Values from experiment

In the laboratory, Pd (α, for H, 300 to 709 K) shows a diffusion prefactor D0 of 0.00494 cm²/s.

According to lab measurements, Li2Si2O5 (amorphous, glass, below Tg, for Na) has a diffusion prefactor D0 of 0.49 cm²/s.

According to lab measurements, Au (for Au, 1031 to 1333 K) has a diffusion prefactor D0 of 0.084 cm²/s.

According to lab measurements, GaAs (film, Be concentration in the 10^18 cm-3 range, for Be, 873 to 1273 K) has a diffusion prefactor D0 of 2e-05 cm²/s.

According to lab measurements, Si (intrinsic, for Na) has a diffusion prefactor D0 of 0.0016 cm²/s.

In the laboratory, P (α, for P, 295 to 316 K) shows a diffusion prefactor D0 of 3.6e+09 cm²/s.

According to lab measurements, Au0.525Cd0.475 (for Cd, 623 to 873 K) has a diffusion prefactor D0 of 1.36 cm²/s.

In the laboratory, Mg (for La, 813 to 868 K) shows a diffusion prefactor D0 of 0.022 cm²/s.

In the laboratory, U (gamma, for H, 1073 to 1243 K) shows a diffusion prefactor D0 of 0.0015 cm²/s.

According to lab measurements, Cu (for As) has a diffusion prefactor D0 of 0.12 cm²/s.

In the laboratory, Ti0.85Fe0.15 (for Nb, 1173 to 1373 K) shows a diffusion prefactor D0 of 9.9 cm²/s.

According to lab measurements, InSb (for Se, 653 to 773 K) has a diffusion prefactor D0 of 1.6 cm²/s.

According to lab measurements, Pr (polycrystal, α, for Fe) has a diffusion prefactor D0 of 0.0021 cm²/s.

In the laboratory, KCl (above 670 K, for Ar) shows a diffusion prefactor D0 of 0.00079 cm²/s.

According to lab measurements, Fe (Im-3m, bcc, for C) has a diffusion prefactor D0 of 0.011 cm²/s.

In the laboratory, AuAg (tracer self-diffusion in alloy of approximately 1:1 composition, for Ag) shows a diffusion prefactor D0 of 0.3 cm²/s.

According to lab measurements, Yb (β, for Yb, 995 to 1086 K) has a diffusion prefactor D0 of 0.12 cm²/s.

According to lab measurements, CsI (for I, 680 to 830 K) has a diffusion prefactor D0 of 0.39 cm²/s.

According to lab measurements, V (for V, 1273 to 1673 K) has a diffusion prefactor D0 of 0.011 cm²/s.

In the laboratory, Pt (for Pt, 850 to 1265 K) shows a diffusion prefactor D0 of 0.05 cm²/s.

In the laboratory, Sn (for Sn, in the basal plane, 451 to 495 K) shows a diffusion prefactor D0 of 1.4 cm²/s.

In the laboratory, CoO (oxygen pressure 0.21 atm, for O, 1423 to 1773 K) shows a diffusion prefactor D0 of 90 cm²/s.

In the laboratory, Si (for Li) shows a diffusion prefactor D0 of 0.0027 cm²/s.

In the laboratory, Cu (Fm-3m, fcc, for H) shows a diffusion prefactor D0 of 0.0113 cm²/s.